Measured properties

Task: give the experimental result for TiO2 (P42/mnm, rutile, from high-pressure experiments).
Answer: pressure derivative of the bulk modulus 7.3

Task: give the experimental result for B6O.
Answer: pressure derivative of the bulk modulus 6

Q: What pressure derivative of the bulk modulus has been measured for FeO (6-coordinate)?
A: 4.9.

Task: give the experimental result for Mg0.88Fe0.12SiO3 (perovskite, isothermal, fit includes earlier MgSiO3 data to 10 GPa, 298 K).
Answer: pressure derivative of the bulk modulus 3.9

Task: give the experimental result for NaCl (halite, isothermal).
Answer: pressure derivative of the bulk modulus 3.9

Task: give the experimental result for TiH2.
Answer: pressure derivative of the bulk modulus 3.3

Task: give the experimental result for Cs.
Answer: pressure derivative of the bulk modulus 3.79

Q: What pressure derivative of the bulk modulus has been measured for Mg1.7Fe0.22SiH0.16O4 (Fd-3m, hydrous ringwoodite, adiabatic modulus, 298 K)?
A: 5.3.

Task: give the experimental result for FeO (isothermal, 298 K).
Answer: pressure derivative of the bulk modulus 3.4

Task: give the experimental result for SrF2 (isothermal).
Answer: pressure derivative of the bulk modulus 5.2

Q: What pressure derivative of the bulk modulus has been measured for SiO2 (quartz, isothermal, 298 K)?
A: 6.34.

Task: give the experimental result for Mg2SiO4 (Pnma, forsterite, 298 K).
Answer: pressure derivative of the bulk modulus 4